Values from experiment

[measured] Nb (Im-3m, bcc, for Nb): activation energy of diffusion = 414 kJ/mol